Y3Al5O12 (theoretical density) by measurement -> density 4.55 g/cm³
PbFe12O19 (magnetoplumbite) by measurement -> density 5.517 g/cm³
La (Im-3m, γ, bcc, 1160 K) by measurement -> density 5.97 g/cm³
H2O (ice VIII, high-pressure phase held at 1 atm, cell described as cubic, 98 K) by measurement -> density 1.5 g/cm³